Task: give the experimental result for Si (indirect, valence band to X minimum).
Answer: pressure slope of the gap -15 meV/GPa